Reported measurements

- Cu (0 K): cohesive energy (experimental) 3.51 eV per atom
- Si: cohesive energy (experimental) 4.63 eV per atom
- Cr (heat of sublimation): cohesive energy (experimental) 4.1196 eV per atom
- BaI2: cohesive energy (experimental) 3.55 eV per atom
- N (solid, at melting point): cohesive energy (experimental) 4.94 eV per atom
- ZnS (F-43m, sphalerite): cohesive energy (experimental) 3.17 eV per atom
- C (298 K): cohesive energy (experimental) 7.5 eV per atom
- I (298 K): cohesive energy (experimental) 1.11 eV per atom
- NbO2 (tetragonal, 0 K): cohesive energy (experimental) 6.9272 eV per atom
- Nb (sublimation energy): cohesive energy (experimental) 7.6 eV per atom
- Hf (hexagonal): cohesive energy (experimental) 6.44 eV per atom
- Ce (heat of sublimation at 298 K, 298 K): cohesive energy (experimental) 4.24 eV per atom
- Si (Fd-3m, diamond, sublimation energy, Einstein model analysis): cohesive energy (experimental) 4.63 eV per atom
- Zr (from enthalpy values): cohesive energy (experimental) 6.3 eV per atom
- Li (sublimation energy): cohesive energy (experimental) 1.65 eV per atom
- Ta: cohesive energy (experimental) 8.0945 eV per atom
- Rh: cohesive energy (experimental) 5.6 eV per atom
- Lu (298 K): cohesive energy (experimental) 4.4 eV per atom
- W (heat of sublimation at 300 K, 300 K): cohesive energy (experimental) 8.8 eV per atom
- In (tetragonal): cohesive energy (experimental) 2.49 eV per atom
- U (0 K): cohesive energy (experimental) 5.55 eV per atom
- Zr (hcp): cohesive energy (experimental) 6.29 eV per atom
- NaF (Fm-3m, NaCl type): cohesive energy (experimental) 3.96 eV per atom
- Sm (trigonal): cohesive energy (experimental) 2.2 eV per atom
- Lu (P63/mmc, hcp, 298 K): cohesive energy (experimental) 4.4 eV per atom
- Na (latent heat of vaporization of the solid at the melting point, 371 K): cohesive energy (experimental) 1.0407 eV per atom
- CuBr2: cohesive energy (experimental) 2.27 eV per atom
- Ba (sublimation energy): cohesive energy (experimental) 1.86 eV per atom
- Fe (0 K): cohesive energy (experimental) 4.11 eV per atom
- Nb (0 K): cohesive energy (experimental) 7.87 eV per atom
- Cu (fcc, sublimation energy): cohesive energy (experimental) 3.54 eV per atom
- Kr (solid): cohesive energy (experimental) 0.116 eV per atom